Laboratory data

In the laboratory, Al (for Al) shows a diffusion prefactor D0 of 0.035 cm²/s.